Reported measurements

Measurements on HgIn2Se4 (I-4, melting or solidus temperature) yield a melting point of 1100 K. By experiment, one obtains for S7NH (orthorhombic) a melting point of 387 K. By experiment, one obtains for FeSi2 a melting point of 1480 K. By experiment, one obtains for N2O (solid, triple point) a melting point of 182 K. By experiment, one obtains for ZrC (face-centered cubic, congruent maximum, at about 45 at.% C) a melting point of 3690 K. By experiment, one obtains for InP (F-43m, sphalerite, congruent, assessed from literature data) a melting point of 1340 K. By experiment, one obtains for Cu2ZnSnSe4 a melting point of 1080 K. By experiment, one obtains for SbI3 a melting point of 443 K.